Laboratory data

Q: What electronic permittivity has been measured for LiF (cubic)?
A: 1.96.

Q: What electronic permittivity has been measured for Ba0.5Sr0.5TiO3 (film, square of refractive index, film deposited at 0% OMR, 298 K)?
A: 5.37.